compound	density (measured) [kg/m³]
Cd(OH)2 (trigonal, 288 K)	4790
Rh (Fm-3m, fcc, 293 K)	12400
H4Si4O10(H2O)0.5 (P4/ncc, tetragonal)	2050
Nb (293 K)	8660
Al (representative value)	2690
Be (298 K)	1850
Sb2S3 (stibnite)	4610
Ti2O3 (R-3c, corundum type)	4490
CaCl2	2150
MgO (323 to 373 K)	3570
Al (solid at melting point, 933 K)	2560
Fe (whisker)	7840
SnTe (cubic, 300 K)	6410
(PbMg0.3333Nb0.6667O3)0.67(PbTiO3)0.33 (poled, small signal)	8040
Co (α)	8830
NiOOH (P-3m1, trigonal, 293 K)	4150
GaAs (F-43m, sphalerite)	5320
Ru (293 K)	12400
VC	5700
GaAs	5290
Cu (300 K)	8880
ZrO2 (tetragonal)	6040
Si (700 K)	2320
PbO2 (tetragonal)	9380